Experiment gives PbSiO3 (at 589 nm, alamosite, greatest principal value) a refractive index of 2. Experiments find that (NH4)2SO4 (at 670.8 nm, mascagnite, middle principal value) has a refractive index of 1.5. Experiment gives Al2Si4O10(OH)2 (at 589 nm, pyrophyllite, least principal value) a refractive index of 1.5. Experiments find that GaP (at 488 nm, 298 K) has a refractive index of 3.7. Experiments find that Cu(UO2)2(AsO4)2(H2O)8 (at 589 nm, metazeunerite, along c) has a refractive index of 1.6. Experiments find that CaF2 (Fm-3m, at 656.3 nm, fluorite, relative to air, 291 K) has a refractive index of 1.4. Experiments find that NaCa2Mg4Al3Si6O22(OH)2 (C2/m, at 589 nm, pargasite, least principal value) has a refractive index of 1.6. Experiment gives BaAl2Si3O10(H2O)4 (at 589 nm, edingtonite, orthorhombic, natural mineral, Staré Ransko, minor Na, K, Mg, greatest principal value) a refractive index of 1.6. Experiments find that Si3N4 (amorphous, film, LPCVD at 700-800 C, contains 4-8 at.% H) has a refractive index of 2. Experiments find that LiNbO3 (at 532 nm, along c) has a refractive index of 2.2. Experiments find that LiAl6(Si7Al)O20(OH)10 (at 589 nm, lunijianlaite, greatest principal value) has a refractive index of 1.6. Experiments find that ThSiO4 (I41/amd, at 589 nm, α, zircon type (thorite), grown from fluoride melt, in the basal plane) has a refractive index of 1.8. Experiment gives KAl3Si3O10(OH)2 (muscovite, orientation-averaged, visible, relative to air) a refractive index of 1.6. Experiments find that CaCuVO4(OH) (P212121, at 589 nm, calciovolborthite, least principal value) has a refractive index of 2. Experiments find that Mg6Fe2(OH)16CO3(H2O)4 (at 589 nm, pyroaurite, along c) has a refractive index of 1.5. Experiment gives HK3Ca(PO4)2 (at 589 nm, least principal value) a refractive index of 1.5. Experiments find that PbCO3 (cerussite, yellow light, greatest principal value) has a refractive index of 2.1. Experiments find that CsH2AsO4 (at 694.3 nm, along c, 298 K) has a refractive index of 1.5. Experiments find that KBr (at 546.1 nm) has a refractive index of 1.6. Experiments find that ZnSe (infrared transparency range) has a refractive index of 2.4. Experiments find that CaCO3 (R-3c, at 643 nm, calcite, in the basal plane, 291 K) has a refractive index of 1.7. Experiments find that NH4Cr(SO4)2(H2O)12 (at 431 nm, alum, 280 to 287 K) has a refractive index of 1.5. Experiment gives PbCO3 (Pnma, at 589 nm, cerussite, aragonite type, vibration along c, least principal value) a refractive index of 1.8. Experiments find that ZnS (at 780 nm) has a refractive index of 2.3. Experiment gives Pb2ScTaO6 (at 457 nm, perovskite) a refractive index of 2.6. Experiment gives Na10TiNb2(PO4)2Si4O17 (at 589 nm, vuonnemite, single value given for triclinic crystal) a refractive index of 1.7. Experiments find that Ca13Si10O28(OH)2F8(H2O)6 (R-3, at 589 nm, zeophyllite, in the basal plane) has a refractive index of 1.6. Experiments find that LiNdP4O12 (C2/c, monoclinic, least principal value) has a refractive index of 1.6. Experiments find that HMgPO4(H2O)3 (at 589 nm, greatest principal value) has a refractive index of 1.5. Experiment gives BaMnF4 (at 589.3 nm, along a) a refractive index of 1.5. Experiments find that KH2PO4 (at 633 nm, tetragonal (-42m), along c) has a refractive index of 1.5. Experiments find that CaAl2Si2O8 (at 589 nm, anorthite, single value for birefringent crystal) has a refractive index of 1.6.